Experimental results

MgO (film, 2 nm film on Mo(100) or W(110)) | experimental | work function 2.7 eV
SrB6 (extrapolated to 0 K from linear high-temperature fit) | experimental | work function 2.7 eV
W2B5 (extrapolated to 0 K from linear high-temperature dependence) | experimental | work function 3.8 eV
Ba (average of many determinations) | experimental | work function 2.5 eV
Ni ((100) face, from Richardson plot, 1250 to 1570 K) | experimental | work function 4.9 eV
Ir | experimental | work function 5.2 eV
Mo (T^2 emission formula with A taken as 60.2) | experimental | work function 4.3 eV
W ((100) face) | experimental | work function 4.6 eV
Sn (I41/amd, β (white)) | experimental | work function 4.4 eV
PrB6 (film, coating on metal, extrapolated to 0 K from linear high-temperature fit) | experimental | work function 3.5 eV
Ge | experimental | work function 4.6 eV
Nb (average of many determinations) | experimental | work function 4 eV
Zn | experimental | work function 4 eV
ZrC (apparent (Richardson) work function, fused sample) | experimental | work function 4 eV
V | experimental | work function 4.1 eV
Ta (1100 to 2200 K) | experimental | work function 4.2 eV